compound & method & zone-centre LO phonon [cm⁻¹] \\
\hline
BaF2 (Fm-3m, fluorite, 80 K) & experiment & 330 \\
CdS (bulk value) & experiment & 305 \\
SiC (F-43m, 3C, strain-free) & experiment & 972.9 \\
CdTe (film, 2.4 um thick film on Al) & experiment & 167.5 \\
GaAs (undoped, no free carriers) & experiment & 296 \\
InP (300 K) & experiment & 348 \\
InAs (strain-free) & experiment & 240 \\
ZnO (P63mc, wurtzite, A1, along c, 298 K) & experiment & 574 \\
ZrO2 (Fm-3m, fluorite) & experiment & 680 \\
RbI (Fm-3m, NaCl structure, 80 K) & experiment & 105 \\
AlN (P63mc, film, wurtzite, quasi-A1(LO), c-axis textured sputtered film under residual stress) & experiment & 883.7 \\
CuI (40 K) & experiment & 151 \\
NaCl (Fm-3m, NaCl type) & experiment & 265 \\
In0.36Ga0.64N (P63mc, film, wurtzite, A1, main component of two-peak fit, grown at 940 C) & experiment & 685 \\
Hg0.8Cd0.2Te (F-43m, zincblende, upper of two LO modes, 77 K) & experiment & 157 \\
AlN (P63mc, wurtzite, E1) & experiment & 922 \\